Values from experiment

According to lab measurements, GaAs (4-coordinate) has a bulk modulus of 75.4 GPa.

According to lab measurements, Fe3C (300 K) has a bulk modulus of 161 GPa.

According to lab measurements, BaSO4 (Pnma, barite, adiabatic) has a bulk modulus of 54.5 GPa.

In the laboratory, Fe (α, isothermal, converted from measured adiabatic modulus, 1058 K) shows a bulk modulus of 127.5 GPa.

In the laboratory, UO2 (polycrystal, cubic, polycrystal average from single-crystal data, 293 K) shows a bulk modulus of 212 GPa.

In the laboratory, Si (Fd-3m, diamond) shows a bulk modulus of 99 GPa.

According to lab measurements, Au (Fm-3m, fcc, derived from single-crystal elastic constants, 298 K) has a bulk modulus of 172.8 GPa.

According to lab measurements, Mg2SiO4 (Imma, polycrystal, wadsleyite, adiabatic, anhydrous) has a bulk modulus of 170.2 GPa.

According to lab measurements, DyMn2 (Fd-3m, C15) has a bulk modulus of 63.2 GPa.

In the laboratory, PbTiO3 (tetragonal perovskite) shows a bulk modulus of 85.7 GPa.

In the laboratory, Tc (P63/mmc, polycrystal, hcp, 298 K) shows a bulk modulus of 278 GPa.

In the laboratory, NaF (adiabatic, 300 K) shows a bulk modulus of 48.2 GPa.